Values from experiment

In the laboratory, GaSe (hexagonal, layered) shows a unit cell of a = 3.74 Å, c = 15.89 Å.
In the laboratory, K2TiSi6O15 (davanite) shows a unit cell of a = 7.14 Å, b = 7.53 Å, c = 6.93 Å.
According to lab measurements, Cu0.85Ge0.15 (P63/mmc, powder, hcp ζ, quenched from 400 °C, 303 K) has a unit cell of a = 2.59 Å, c = 4.22 Å.
According to lab measurements, Sr0.6Ba0.4Nb2O6 (tetragonal) has a unit cell of a = 12.44 Å, c = 3.94 Å.
In the laboratory, Au0.65Sb0.35Li (ordered Zintl phase) shows a unit cell of a = 6.45 Å.
According to lab measurements, ZrSnS3 (orthorhombic) has a unit cell of a = 9.19 Å, b = 3.72 Å, c = 13.84 Å.
According to lab measurements, Ti5Sb3 (orthorhombic oP32) has a unit cell of c = 7.18 Å.
In the laboratory, PuMn2 (Fd-3m, Cu2Mg type, Mn-rich) shows a unit cell of a = 7.26 Å.